Measured properties

## Ba0.95Ca0.05Ti0.95Sn0.05O3 (ceramic, perovskite)
Experimental results
ferroelectric Curie temperature: 80 °C

## Ba0.94Sr0.06Zr0.18Ti0.82O3 (ceramic, tape cast, 150 um thick)
Experimental results
ferroelectric Curie temperature: 34 °C

## KTa0.65Nb0.35O3 (perovskite, approximate, cubic to tetragonal transition)
Experimental results
ferroelectric Curie temperature: 10 °C

## Ba0.94Ca0.06Ti0.9Sn0.1O3 (ceramic, approximate)
Experimental results
ferroelectric Curie temperature: 50 °C

## Bi0.5Na0.5Ti0.95Mn0.05O3 (film, perovskite, permittivity maximum at 100 kHz, some pores)
Experimental results
ferroelectric Curie temperature: 357 °C

## BaTiO3 (ceramic, upper Curie point, polarized ceramic)
Experimental results
ferroelectric Curie temperature: 123 °C

## Bi4Ti3O12 (Aurivillius layered perovskite)
Experimental results
ferroelectric Curie temperature: 675 °C

## LiNbO3 (R3c, congruent composition, Li/Nb = 0.944)
Experimental results
ferroelectric Curie temperature: 1140 °C

## Ba0.995Ce0.005Ti0.99875O3 (ceramic, perovskite, at 1 kHz, conventionally sintered, nominal composition)
Experimental results
ferroelectric Curie temperature: 133 °C

## K0.46Na0.46Ag0.08Nb0.92Ta0.08O3 (ceramic)
Experimental results
ferroelectric Curie temperature: 356 °C

## Pb(Yb0.5Nb0.5)0.55Ti0.45O3
Experimental results
ferroelectric Curie temperature: 325 °C

## Bi0.5Na0.5Ti0.99Mn0.01O3 (film, perovskite, permittivity maximum at 100 kHz)
Experimental results
ferroelectric Curie temperature: 369 °C

## KNbO3 (tetragonal to cubic transition, approximate)
Experimental results
ferroelectric Curie temperature: 435 °C

## Ba0.4Sr0.6Nb2O6 (tungsten bronze)
Experimental results
ferroelectric Curie temperature: 75 °C

## LiNbO3 (3m, approximate)
Experimental results
ferroelectric Curie temperature: 1200 °C

## Ba2NaNb5O15 (tetragonal tungsten bronze type, approximate, depends on stoichiometry)
Experimental results
ferroelectric Curie temperature: 570 °C

## KTa0.63Nb0.37O3 (perovskite, approximate value)
Experimental results
ferroelectric Curie temperature: 20 °C

## Sr0.61Ba0.39Nb2O6 (tetragonal tungsten bronze)
Experimental results
ferroelectric Curie temperature: 79 °C

## Ba0.75Sr0.25Nb2O6 (P4bm)
Experimental results
ferroelectric Curie temperature: 200 °C

## Ba0.8Pb0.12Ca0.08TiO3 (ceramic)
Experimental results
ferroelectric Curie temperature: 140 °C

## KNbO3 (distorted perovskite)
Experimental results
ferroelectric Curie temperature: 435 °C

## BaTiO3 (ceramic, 0.1 wt% Er additive)
Experimental results
ferroelectric Curie temperature: 128 °C

## KNbO3 (on cooling at 1 K/min)
Experimental results
ferroelectric Curie temperature: 410 °C

## PbZr0.65Ti0.35O3 (ceramic, permittivity maximum at 10 kHz)
Experimental results
ferroelectric Curie temperature: 369 °C